Values from experiment

Task: give the experimental result for K2Fe4Se5 (I4/m, iron-vacancy-ordered 245).
Answer: magnetic order antiferromagnetic

Task: give the experimental result for Eu4As2S.
Answer: magnetic order ferromagnetic

Q: What magnetic order has been measured for Ce (β, metastable phase)?
A: antiferromagnetic.

Task: give the experimental result for NdBa2Cu3O6.1.
Answer: magnetic order antiferromagnetic

Task: give the experimental result for Eu0.97La0.03B6.
Answer: magnetic order ferromagnetic

Task: give the experimental result for Nd0.7Sr0.3MnO3 (perovskite, metallic).
Answer: magnetic order ferromagnetic

Task: give the experimental result for Mn2N0.86 (ε-type, defective NiAs type, collinear).
Answer: magnetic order antiferromagnetic

Task: give the experimental result for UNi2Al3 (incommensurate).
Answer: magnetic order antiferromagnetic

Q: What magnetic order has been measured for Fe2O3 (R-3c, hematite, small spin canting)?
A: antiferromagnetic.

Task: give the experimental result for YBaFe2O5 (charge-ordered orthorhombic, below the Verwey transition).
Answer: magnetic order antiferromagnetic

Q: What magnetic order has been measured for Er (P63/mmc, hcp, sinusoidal antiferromagnet at intermediate temperatures)?
A: ferromagnetic.

Task: give the experimental result for Nb3CrAl2C (Fd-3m, eta-carbide (filled Ti2Ni type), at low temperatures).
Answer: magnetic order ferrimagnetic